CeCu₂Ge₂ has no band gap: it is a metal. What is the band gap of CePt₂Sn₂? It has none, as it is a metal.